Experimental results

YBa2Cu4O8 (124 phase, approximate) | measured | superconducting temperature 80 K
ScRh2 (Laves) | measured | superconducting temperature 6.2 K
La1.94Sr0.06CuO4 (ceramic, approximate value, sintered sample) | measured | superconducting temperature 11 K
PbMo5.1S6 | measured | superconducting temperature 14 K